[measured] Al0.087Ga0.913N: electronic permittivity = 5
[measured] AlP (F-43m): electronic permittivity = 7.6
[measured] AlN (amorphous, film, single-oscillator extrapolation of index, film laser-deposited in 0.1 Pa nitrogen): electronic permittivity = 3.5
[measured] Mg2Sn (Fm-3m): electronic permittivity = 16
[measured] RbF (4 K): electronic permittivity = 2
[measured] Bi2Te3 (in the basal plane, 15 K): electronic permittivity = 85
[measured] CeB6 (imperfect single crystal; bound-electron part): electronic permittivity = 8.3
[measured] GaN: electronic permittivity = 5.7
[measured] BaSe (Fm-3m, rock-salt): electronic permittivity = 4.9
[measured] Ga2Se3: electronic permittivity = 8.9
[measured] KF (4 K): electronic permittivity = 1.9
[measured] WS2 (R3m, 3R, derived from reflectance at 0.83 um, in the basal plane, 298 K): electronic permittivity = 19
[measured] BeO: electronic permittivity = 3
[measured] Te (trigonal, in the basal plane): electronic permittivity = 23
[measured] TlBr (at 5 K or lower, 5 K): electronic permittivity = 5.6
[measured] CoSb3 (skutterudite, approximate): electronic permittivity = 25